KEuGeS4 is known to have a bandgap of 1.71 eV.

Hafnium digermanide is a metal, with no bandgap.